Measured properties

Q: What magnetic order has been measured for Co0.67Gd0.33 (cubic)?
A: ferrimagnetic.

Task: give the experimental result for Ni2MnGa (magnetic shape memory material, martensitic state).
Answer: magnetic order ferromagnetic

Q: What magnetic order has been measured for FeOOH (Pnma, goethite (α), weak ferrimagnetism superimposed)?
A: antiferromagnetic.

Q: What magnetic order has been measured for Fe (Im-3m, powder, bcc, acicular recording particles)?
A: ferromagnetic.

Q: What magnetic order has been measured for CsO3?
A: antiferromagnetic.

Q: What magnetic order has been measured for Pd3Mn2?
A: antiferromagnetic.

Task: give the experimental result for V1.98Fe0.02O3 (57Fe-doped V2O3, low-temperature phase).
Answer: magnetic order antiferromagnetic

Q: What magnetic order has been measured for Er2Ba4Cu7O14.9 (powder, quasi long-range order of Er moments)?
A: antiferromagnetic.